compound, source, unit cell
Nd6NiGe2S14 (hexagonal), experimental, "a = 10.076 Å, c = 5.761 Å"
"FeSO4(H2O)7 (monoclinic, primitive cell with Z = 4, same a and b)", experimental, c = 11.01 Å
Na2ThF6 (β2), experimental, "a = 5.99 Å, c = 3.81 Å"
SbTaO4, experimental, "a = 4.926 Å, b = 5.553 Å, c = 11.804 Å"